formula & method & diffusion prefactor D0 [cm²/s] \\
\hline
Fe (α, for Si, 1100 to 1173 K) & experiment & 1.7 \\
Cu (for Zn) & experiment & 0.21 \\
Pr (Im-3m, polycrystal, bcc, for Zn, 1095 to 1195 K) & experiment & 0.63 \\
Au0.525Cd0.475 (Pm-3m, B2, for Au, 623 to 873 K) & experiment & 0.23 \\
Al0.455Ni0.545 (polycrystal, for Ni, 1273 to 1623 K) & experiment & 0.15 \\
Fe0.9Co0.1 (polycrystal, for Co, 1233 to 1493 K) & experiment & 15.65 \\
GaAs (for Mg) & experiment & 0.00014 \\
Fe (Fm-3m, polycrystal, γ, for Hf, 1371 to 1626 K) & experiment & 3600 \\
Fe0.9096Si0.0904 (for Si) & experiment & 1.77 \\
Si (intrinsic diffusion, for B) & experiment & 1 \\
HgTe (for Hg, 473 to 623 K) & experiment & 2e-08 \\
GeO2 (amorphous, vitreous, for Ne) & experiment & 5.6e-06 \\
Ge (for In) & experiment & 10 \\
Fe (γ, for W, 1258 to 1578 K) & experiment & 0.51 \\
CuAl (film, η2, from interdiffusion in Cu-Al thin-film double layers, for Cu, 433 to 523 K) & experiment & 0.01 \\
FePt (P4/mmm, L1_0, for Fe, in the basal plane, 773 to 873 K) & experiment & 3.45e-09 \\
Al (chemical diffusion, dilute, for H, 743 to 863 K) & experiment & 0.21 \\
U0.904Nb0.096 (for U, 1073 to 1313 K) & experiment & 0.000166 \\
Si (interstitial oxygen, normal diffusion, for O) & experiment & 0.11 \\
InP (semi-quantitative, D taken as depth squared/4t, S-doped Czochralski crystal, for S, 623 to 773 K) & experiment & 8200000 \\
Fe0.962Ni0.038 (γ, 0.03 wt% C, for Ni, 1373 to 1723 K) & experiment & 0.44 \\
W (N2 pressure 1-25 torr, for N, 1273 to 2073 K) & experiment & 0.00237 \\
Al0.469Ni0.531 (polycrystal, for Co, 1323 to 1623 K) & experiment & 2.6 \\
Ni (Fm-3m, fcc, 0.7-3.7 at.% Al, for Al, 1423 to 1523 K) & experiment & 1.87 \\
Cu (for Si) & experiment & 0.037 \\
Mg (for Cd, in the basal plane, 733 to 898 K) & experiment & 0.46 \\
NaCl (saturation value, fully associated complexes; simultaneous with Cd, for Pb, 620 to 842 K) & experiment & 0.014 \\
Zr (α, high-temperature branch, solid solution, for O, 923 to 1773 K) & experiment & 16.5 \\
LaNi5.03H4.95 (β, for H, 215 to 301 K) & experiment & 5e-06 \\
Ni (fcc, low-temperature part of curved Arrhenius plot, for Ni, 815 to 1193 K) & experiment & 0.92 \\
Si (for Sb) & experiment & 4.58 \\
HgTe (for Hg) & experiment & 1.8e-08 \\